SiC (P63mc, 1e+16 carriers per cm³, 6H, donor density 1e16 cm-3, in the basal plane) by measurement -> electron mobility 400 cm²/(V s)
GaAs (low doping, below 1e15 cm-3) by measurement -> electron mobility 8800 cm²/(V s)